Reported measurements

Researchers measured SrZrO3 (orthorhombic perovskite) and found that its unit cell is a = 5.792 Å, b = 8.189 Å, c = 5.818 Å.
When BaCu2(VO4)2 (I-42d) is measured, the unit cell is a = 12.744 Å, c = 8.148 Å.
Researchers measured UO2(NH2O)2(H2O)3 (298 K) and found that its unit cell is a = 5.789 Å, b = 11.55 Å, c = 11.666 Å.
When Cu3(OH)2(CO3)2 (azurite, 298 K) is measured, the unit cell is a = 5.008 Å, b = 5.844 Å, c = 10.336 Å.
When LiCo0.2Ni0.4Mn0.4O2 (R-3m, powder, layered, synthesised at 800 C) is measured, the unit cell is a = 2.868 Å, c = 14.239 Å.
Researchers measured Mg(ClO4)2(NH3)6 (cubic) and found that its unit cell is a = 11.53 Å.
Researchers measured HgTlS2 (I4/mmm) and found that its unit cell is a = 12.2 Å, c = 6.6 Å.
When ErMg (Pm-3m, CsCl type) is measured, the unit cell is a = 3.748 Å.
When TaS3 (orthorhombic, c axis along chains) is measured, the unit cell is a = 36.804 Å, b = 15.177 Å, c = 3.34 Å.
When Ba0.8Sr0.2TiO3 (ceramic, tetragonal perovskite, 298 K) is measured, the unit cell is a = 3.978 Å, c = 3.998 Å.
Researchers measured ThSi2 (I41/amd, ThSi2 type, high-temperature form) and found that its unit cell is a = 4.135 Å, c = 14.375 Å.
Researchers measured Mg5(BO3)3F and found that its unit cell is a = 10.068 Å, b = 14.858 Å, c = 4.54 Å.
Researchers measured BaAl0.4Fe11.6O19 (ceramic, M-type hexaferrite, sintered with 3 wt% Bi2O3) and found that its unit cell is a = 5.883 Å, c = 23.162 Å.
Researchers measured KH2PO4 (tetragonal, point group -42m) and found that its unit cell is c = 6.977 Å.
When NpP (Fm-3m, NaCl type) is measured, the unit cell is a = 5.615 Å.
When La(Ni0.5Ru0.5)O3 (perovskite type) is measured, the unit cell is a = 7.9 Å.